Values from experiment

As measured, Cu2Te1.025 (p-type, 6.5-8.0e20 holes per cm3, 298 K) is found to have a Seebeck coefficient of 40 μV/K.